| composition | hole mass [m_e], lab-measured |
|---|---|
| ZnO (P63mc, wurtzite, single value) | 0.59 |
| Pb0.865Sn0.135Te (Fm-3m, rock-salt, transverse) | 0.017 |
| CuInSe2 (heavy holes) | 0.71 |
| CdSe (P63mc, wurtzite, valence band v2, in the basal plane) | 0.9 |